According to lab measurements, (Pb0.5Cu0.5)(Sm0.75Ce0.25)2(Sr0.875Sm0.125)2Cu2O9 (ceramic, 1222, oxygen content approximate, nearly single-phase) has a superconducting temperature of 26 K.
According to lab measurements, HgBa2Ca2Cu3O8 (Hg-1223, underdoped) has a superconducting temperature of 126 K.
According to lab measurements, Au0.07Zr0.93 (P63/mmc, A3) has a superconducting temperature of 2.52 K.
According to lab measurements, YBa2Cu2.7Mn0.3O6.95 has a superconducting temperature of 67 K.
In the laboratory, BaPbO3 (Pm-3m, cubic perovskite) shows a superconducting temperature of 0.4 K.
According to lab measurements, Nb0.85Hf0.15 has a superconducting temperature of 9.85 K.
According to lab measurements, MgB2 (boron-10 isotope enriched) has a superconducting temperature of 40.2 K.
According to lab measurements, ScMo6S8 (hR15) has a superconducting temperature of 3.6 K.
According to lab measurements, Ta11Nb34Hf8Zr14Ti33 (bcc, arc melted, nominal composition) has a superconducting temperature of 7.5 K.
According to lab measurements, YBa2Cu3O7 (Y-123, approximate) has a superconducting temperature of 90 K.
According to lab measurements, CaAlSi (Fd-3m, cubic Laves, prepared under high pressure) has a superconducting temperature of 2.6 K.
In the laboratory, Nb3Ge (cubic, synthesised at 9 GPa, 1400/2000 C) shows a superconducting temperature of 22.3 K.
In the laboratory, NbN0.6C0.6 (film, dual ion beam sputtered, 100 eV beam) shows a superconducting temperature of 13 K.
According to lab measurements, Al3Os (C16) has a superconducting temperature of 5.9 K.
In the laboratory, TlNi2Se2 shows a superconducting temperature of 3.7 K.
According to lab measurements, RbTb2Fe4As4O2 (I4/mmm, 12442) has a superconducting temperature of 35 K.